Measured properties

- Cu (polycrystal, hot rolled, 298 K): Poisson's ratio (measured) 0.33